Laboratory data

| formula | Young's modulus [GPa], lab-measured |
|---|---|
| Ti50Cu25Ni25 (amorphous, bulk metallic glass) | 93 |
| Si (film, undoped LPCVD polysilicon, deposited at 630 °C, 0.2 μm thick) | 160 |
| Cu (hard temper) | 117 |
| Al2O3 (R-3c, sapphire) | 450 |
| Zr (polycrystal, quasistatic, commercial heat-exchanger material, 425 K) | 92 |
| Fe3O4 (magnetite, average value, 298 K) | 230.3 |
| Au (fcc) | 82.7 |
| Ni3Si2 | 166.77 |
| Cu | 129.5 |
| (ZrO2)0.97(Y2O3)0.03 (ceramic, tetragonal, sintered, 298 K) | 237 |
| Cd (in the basal plane) | 81.4 |
| TiB2 (ceramic, 6.0 um grain size, density 4.46 g/cm3) | 563 |
| Ni (hard) | 219.2 |
| Mo2C (hexagonal densely packed) | 544 |
| SiC (ceramic, hot pressed) | 400 |
| U0.8Pu0.2O1.962 (ceramic, 95% dense, 298 K) | 180.8 |